Measured properties

## LiEu3O4 (orthorhombic)
Measured results
unit cell: a = 11.56 Å, b = 11.54 Å, c = 3.48 Å